In the laboratory, Na1.87Mg1.18Si4.94O12 (majorite garnet, 298 K) shows an elastic constant C12 of 96 GPa. According to lab measurements, Cu0.551Zn0.449 (β, adiabatic, 298 K) has an elastic constant C12 of 102.3 GPa. According to lab measurements, LiNbO3 (R3c, congruent composition) has an elastic constant C12 of 55.6 GPa. According to lab measurements, TlBr (cubic, 120 K) has an elastic constant C12 of 17.23 GPa. In the laboratory, K shows an elastic constant C12 of 3.2 GPa. According to lab measurements, Ag (adiabatic, 0 K) has an elastic constant C12 of 97.3 GPa. In the laboratory, SiO2 (α-quartz, approximately constant field) shows an elastic constant C12 of 6.7 GPa. According to lab measurements, MnO (Fm-3m, manganosite, 298 K) has an elastic constant C12 of 116 GPa.